Reported measurements

According to lab measurements, Na2CO3 (298 K) has a heat capacity of 26.4 cal/(mol K).
According to lab measurements, UO2 (298 K) has a heat capacity of 15.3 cal/(mol K).
In the laboratory, La2(SO4)3 (mean over range, 273 to 373 K) shows a heat capacity of 66.9 cal/(mol K).
In the laboratory, Ce2S3 (approximate value, 293 K) shows a heat capacity of 30.5 cal/(mol K).
According to lab measurements, PbF2 (β, 298 K) has a heat capacity of 17.75 cal/(mol K).
According to lab measurements, PrP (293 K) has a heat capacity of 12.42 cal/(mol K).
In the laboratory, Ca(OH)2 (constant value over the stated range, 276 to 373 K) shows a heat capacity of 21.4 cal/(mol K).
In the laboratory, U (Cmcm, alpha, orthorhombic, 300 K) shows a heat capacity of 6.649 cal/(mol K).
According to lab measurements, KClO3 (289 to 371 K) has a heat capacity of 25.7 cal/(mol K).
According to lab measurements, Na2HPO4(H2O)12 (mean over range, 275 to 308 K) has a heat capacity of 133.3 cal/(mol K).
According to lab measurements, MoSi2 (293 K) has a heat capacity of 15.29 cal/(mol K).
In the laboratory, PuH2 (298 K) shows a heat capacity of 9.33 cal/(mol K).
According to lab measurements, V2O3 (298 K) has a heat capacity of 24.83 cal/(mol K).
In the laboratory, PbS (298 K) shows a heat capacity of 12.3 cal/(mol K).
In the laboratory, NH4CN (298 K) shows a heat capacity of 32 cal/(mol K).
According to lab measurements, LiFeO2 (298.15 K) has a heat capacity of 19.81 cal/(mol K).